Reported measurements

- Ge0.25Se0.75 (amorphous): optical gap (measured) 2.1 eV